Measured properties

compound	heat of fusion (experimental) [kJ/mol]
NaCl	29.5
Sn (β (white tin))	7.08
K2SO4	37.91
Ni	17.66
PbTe	57
Al (fcc)	10.676
NiS (α (hexagonal), incongruent melting)	30.125
AlCl3	35.56
Mg	8.69
MoO3	47.7
PbSO4 (monoclinic)	40.17
O2 (cubic (phase at the melting point))	0.448
Bi (rhombohedral, at the melting point)	10.8
H2O (ice, at 0 C)	6.027
Dy (cI)	11.06
Na (Im-3m, bcc)	2.597
GeH4 (I)	0.8367
InI	17.26
SrCl2	16.22
NbF5 (monoclinic)	12.2
AgNO3	12.64
Na2TiO3 (β)	70.33
ReF7 (I)	7.531
HI	2.83
V (bcc, recommended value)	21.5
CaAl2Si2O8 (anorthite)	123
CdSO4	20.084
Na	2.64
Pu	2.81
MgBr2	39.3
K2SO4	37.9
GaSb	61.13